Laboratory data

As measured, YBaCo3ZnO7 (ceramic, mean, in air, oxygen content nonstoichiometric (delta), 293 to 1273 K) is found to have a linear thermal expansion coefficient of 7.4 10⁻⁶/K. KI (273 K) was studied experimentally, and its linear thermal expansion coefficient equals 41 10⁻⁶/K.